Measured properties

Researchers measured Cu5.976Hg0.972SiSe6 (cubic, calculated from X-ray lattice parameters) and found that its density is 6.5408 g/cm³. Researchers measured Fe2O3 (293 K) and found that its density is 5.1 g/cm³. Researchers measured CaAl2(Si2O7)(OH)2(H2O) (Cmcm, lawsonite) and found that its density is 3.1 g/cm³. Researchers measured KAlSi3O8 (monoclinic potassium feldspar) and found that its density is 2.56 g/cm³.